| composition | formation enthalpy [kJ/mol], lab-measured |
|---|---|
| CuCl (298 K) | -135 |
| CaCO3 (Pnma, aragonite, 298 K) | -1207.4 |
| ZrSi2 | -158.99 |
| CrI3 (298 K) | -205 |